Laboratory data

compound	formation enthalpy (measured) [kJ/mol]
ZnS (F-43m, sphalerite, 298 K)	-201
InSb (298.15 K)	-30.5
H3PO3 (298 K)	-964
SrSO4 (298 K)	-1445.7
SrCl2 (298.15 K)	-833.85
CrSi2 (hexagonal, 298 K)	-79.9
LiCl(H2O) (298 K)	-712.3
NaBrO3 (298 K)	-334
Pb(OH)2 (hexagonal)	-545
SbCl3 (298.15 K)	-382.3
NaCN	-91
FeF2 (298 K)	-703